formula & method & thermal conductivity [W/(cm K)] \\
\hline
Si (typical value, high purity, 100 K) & experiment & 8.84 \\
Y3Fe5O12 (zero field, 0.63 mm2 cross-section, along [130], 4.2 K) & experiment & 0.035 \\
Na (bcc, 298 K) & experiment & 1.35 \\
Ga0.25In0.75As (polycrystal, 300 K) & experiment & 0.08 \\
W (at least 99.9% pure, 6 K) & experiment & 76.2 \\
In (273 K) & experiment & 0.88 \\
Bi2(SnO3)3 (ceramic, sample density 7.64 g/cm3, 357.8 K) & experiment & 0.0263 \\
TiO2 (300 K) & experiment & 0.065 \\
Bi (in the basal plane, 298 K) & experiment & 0.093 \\
B14Si (pyrolytic deposit; temperature not clearly stated, used for 1250-1700 K) & experiment & 0.02 \\
Ti (70 K) & experiment & 0.356 \\
CaSnO3 (specimen density 5.08 g/cm3, 0.57% water absorption, second run, 337.4 K) & experiment & 0.03 \\
GaAs (300 K) & experiment & 0.45 \\
AgGaTe2 (I-42d, chalcopyrite) & experiment & 0.0095 \\
Cu (at 273 or 293 K) & experiment & 4 \\
BeO & experiment & 2.52 \\
Cd (at least 99.9% pure, 14 K) & experiment & 4.01 \\
SnTe (Fm-3m, rock-salt, 300 K) & experiment & 0.12 \\
Al2O3 (sample density 3.60 g/cm3, not fully dense) & experiment & 0.17 \\
MgAl2O4 (spinel, natural ruby spinel, Cr and Fe impurities, 305.35 K) & experiment & 0.233 \\
Au (273 K) & experiment & 3.11 \\
Ni (at least 99.9% pure, 6 K) & experiment & 3.77 \\
Cr (purity at least 99.9%, 600 K) & experiment & 0.805 \\
CaF2 (229.1 K) & experiment & 0.162 \\